Measured properties

formula, source, volume thermal expansion coefficient [10⁻⁶/K]
"Mg2SiO4 (forsterite, 1073 K)", lab-measured, 44
AgBr, lab-measured, 104
"Sn (β (white tin, tetragonal), 373 K)", lab-measured, 71.4
"KF (fcc, 300 K)", lab-measured, 96
"Mn2SiO4 (Pnma, olivine, 298 K)", lab-measured, 22.6
"Sc2(WO4)3 (Pbcn, orthorhombic, 293 to 1073 K)", lab-measured, -6.5
"Zn (hcp, solid near melting point)", lab-measured, 113
"KH2AsO4 (KDP type, mean over the temperature range investigated)", lab-measured, 99.8
Co (373 K), lab-measured, 35.6
"Na0.99Ca0.01Al1.01Si2.99O8 (plagioclase, 673 K)", lab-measured, 27
"MgO (Fm-3m, periclase, assessed, 1000 K)", lab-measured, 44.65
KNO2 (195 to 291 K), lab-measured, 210
LiCl (mean over range printed as 0-79 C), lab-measured, 122
Zr (298 K), lab-measured, 18
WCl6 (78 to 195 K), lab-measured, 170
"CaMg(CO3)2 (R-3, dolomite, 300 K)", lab-measured, 22.8
"S (native, 286.4 to 323.5 K)", lab-measured, 223
"SiO2 (amorphous, 298 K)", lab-measured, 1.2
Pb (solid at melting point), lab-measured, 120
"SiO2 (amorphous, vitreous silica)", lab-measured, 1.11
"Ga (Cmce, alpha, 273 to 293 K)", lab-measured, 59.5
"Fe3O4 (Fd-3m, magnetite, 300 K)", lab-measured, 20.6
"CaCO3 (Pnma, aragonite)", lab-measured, 65
"Ca2Mg5Si8O22(OH)2 (C2/m, tremolite, mean from room temperature)", lab-measured, 31.3